Values from experiment

ZnSe (type-II alignment, with BeTe, BeTe's edge is higher) by measurement -> size of the conduction band offset 2.3 eV
HfO2 (film, barrier for electron injection from silicon substrate, approximate, with Si, HfO2's edge is higher) by measurement -> size of the conduction band offset 1.13 eV
Si (approximate, stoichiometric SiO2, with SiO2, SiO2's edge is higher) by measurement -> size of the conduction band offset 3.1 eV
In0.53Ga0.47As (lattice-matched, with InP, InP's edge is higher) by measurement -> size of the conduction band offset 0.271 eV
Ga2O3 (C2/m, (-201) face, β, with HfO2) by measurement -> size of the conduction band offset 1.3 eV
HfO2 (film, SiO2 interlayer between HfO2 and Si; from 3 eV barrier minus Si gap, with Si, HfO2's edge is higher) by measurement -> size of the conduction band offset 1.9 eV
Ga0.5In0.5P (film, random alloy, type I, approximate, with GaAs, Ga0.5In0.5P's edge is higher) by measurement -> size of the conduction band offset 0.1 eV
Ga2O3 (β, Ga2O3 deposited by PLD, with AlN) by measurement -> size of the conduction band offset 1.75 eV
CdS (with ZnSe, ZnSe's edge is higher) by measurement -> size of the conduction band offset 0.8 eV
Al0.38Ga0.62As (with GaAs) by measurement -> size of the conduction band offset 0.3 eV
GaAs (with Ga0.51In0.49P) by measurement -> size of the conduction band offset 0.2 eV
CdS (amorphous Si on cleaved CdS, staggered gaps, with Si) by measurement -> size of the conduction band offset 0.24 eV
Ga2O3 (C2/m, (-201) face, β, Al2O3 by plasma-enhanced ALD, n-type Ga2O3, with Al2O3) by measurement -> size of the conduction band offset 1.5 eV
Cu2ZnSnSe4 (spike type, approximate, interdiffused interface, depends on CdS deposition, with CdS, CdS's edge is higher) by measurement -> size of the conduction band offset 0.6 eV
ZrO2 (film, about 1.2 nm SiO2 layer at interface, with Si, ZrO2's edge is higher) by measurement -> size of the conduction band offset 2 eV
MoS2 (monolayer, stacked monolayer heterobilayer, with WSe2, WSe2's edge is higher) by measurement -> size of the conduction band offset 0.76 eV